In the laboratory, Ne (solid, heat of atomization of the solid at its melting point) shows a cohesive energy of 0.5 kcal/mol.